Values from experiment

- C (Fd-3m, film, diamond, B-doped homoepitaxial (100) HFCVD film, [B] = 2.7e18 cm-3, approximate maximum, 300 K): hole mobility (lab-measured) 590 cm²/(V s)
- AlAs (F-43m, zincblende, typical moderately doped material, 300 K): hole mobility (lab-measured) 180 cm²/(V s)
- InP (film, p-type layer grown from Pr-treated melt, maximum, Hall, 130 K): hole mobility (lab-measured) 848 cm²/(V s)
- GaSb (F-43m, zincblende, high purity, 300 K): hole mobility (lab-measured) 1000 cm²/(V s)
- Si (polycrystal, lattice scattering range, 298 K): hole mobility (lab-measured) 100 cm²/(V s)
- GaAs (film, 5.3e+19 carriers per cm³, C-doped, MOCVD, annealed at 550 C, Hall): hole mobility (lab-measured) 46.4 cm²/(V s)
- Ge (Hall, 300 K): hole mobility (lab-measured) 2200 cm²/(V s)
- PbTe (2.2e+18 carriers per cm³, p-type, Ag-doped 9.31e-4 at.%, Hall, 77 K): hole mobility (lab-measured) 2900 cm²/(V s)